Values from experiment

Task: give the experimental result for Si (film, electron trap, activation enthalpy, clean before Au or Pt contamination, for Frank partial dislocation at oxygen-induced stacking fault).
Answer: defect level below the conduction band 0.41 eV

Q: What defect level below the conduction band has been measured for GaN (Fe-doped, semi-insulating, for Fe)?
A: 0.59 eV.

Task: give the experimental result for Si (double acceptor, second level (-/2-), n-type Si, for Zn).
Answer: defect level below the conduction band 0.55 eV

Q: What defect level below the conduction band has been measured for Si (acceptor, V2O(=/-), alpha-irradiated n-type, annealed at 250 C, for divacancy-oxygen complex)?
A: 0.24 eV.

Task: give the experimental result for GaN (for Ga vacancy-O complex).
Answer: defect level below the conduction band 0.64 eV

Task: give the experimental result for SiC (P63mc, 4H, donor, for Ti).
Answer: defect level below the conduction band 0.16 eV

Q: What defect level below the conduction band has been measured for C (diamond, deep donor, substitutional, for N)?
A: 1.7 eV.

Task: give the experimental result for Si (acceptor (-/0), for interstitial Ti).
Answer: defect level below the conduction band 0.07 eV

Task: give the experimental result for GaAs (EL2 midgap electron trap, attributed to As on Ga site, donor, for As antisite).
Answer: defect level below the conduction band 0.75 eV

Q: What defect level below the conduction band has been measured for Ga2O3 (film, donor, Si-doped film, for oxygen vacancy)?
A: 1.4 eV.

Task: give the experimental result for Si (ion-implanted impurity, for Co).
Answer: defect level below the conduction band 0.63 eV

Q: What defect level below the conduction band has been measured for Si (acceptor, interstitial Os, for Os)?
A: 0.22 eV.

Q: What defect level below the conduction band has been measured for Si (double acceptor (--/-), activation enthalpy, n-type, for Ni)?
A: 0.07 eV.

Q: What defect level below the conduction band has been measured for Si (Fd-3m, diamond, shallow donor, for Sb)?
A: 0.043 eV.

Q: What defect level below the conduction band has been measured for Ge (double acceptor, -/2-, substitutional, apparent activation energy, for Ti)?
A: 0.23 eV.

Task: give the experimental result for Si (substitutional, for Au).
Answer: defect level below the conduction band 0.55 eV

Q: What defect level below the conduction band has been measured for GaP (isoelectronic electron trap, for Cd-O nearest-neighbour pair)?
A: 0.4 eV.

Task: give the experimental result for Si (nitrogen-related deep level, before annealing, for N).
Answer: defect level below the conduction band 0.28 eV

Q: What defect level below the conduction band has been measured for Si (acceptor, for Fe-B pair)?
A: 0.23 eV.

Q: What defect level below the conduction band has been measured for Si (for S)?
A: 0.3 eV.

Task: give the experimental result for SiC (4H, acceptor, electron trap, one of two levels, for Ti).
Answer: defect level below the conduction band 0.17 eV

Task: give the experimental result for CdTe (double donor, Te_Cd2+, Te on Cd site, for Te antisite).
Answer: defect level below the conduction band 0.75 eV

Task: give the experimental result for SiC (P63mc, 6H, acceptor, first of two levels listed, for V).
Answer: defect level below the conduction band 0.65 eV

Q: What defect level below the conduction band has been measured for Si0.95Ge0.05 (film, -/-- transition, relaxed epilayer, n-type Sb-doped, apparent activation energy, for Ge-vacancy pair)?
A: 0.29 eV.

Q: What defect level below the conduction band has been measured for Si (donor, thermal ionisation energy, for P)?
A: 0.044 eV.

Task: give the experimental result for Ge (acceptor, -/2- transition, substitutional, for Ag).
Answer: defect level below the conduction band 0.3 eV